Reported measurements

AgScSe2 (orthorhombic, AgErSe2 type) by measurement -> unit cell a = 4.25 Å, b = 6.73 Å, c = 13.52 Å
TaSi2 (P6222, CrSi2 type) by measurement -> unit cell a = 4.778 Å, c = 6.558 Å
FeSiO3 (orthoferrosilite) by measurement -> unit cell a = 18.433 Å, b = 9.06 Å, c = 5.258 Å
NaZn2(OH)(MoO4)2(H2O) (297 K) by measurement -> unit cell a = 9.436 Å, b = 6.338 Å, c = 7.679 Å
Cu3PS4 by measurement -> unit cell a = 7.296 Å
Zr(HPO4)2(H2O) (powder, α, P21/n setting) by measurement -> unit cell a = 9.06 Å, b = 5.29 Å, c = 15.455 Å
Mn2N (ζ, hP3) by measurement -> unit cell a = 2.83 Å
Ni50Mn25Sb25 (Fm-3m, L2_1 Heusler austenite) by measurement -> unit cell a = 6.027 Å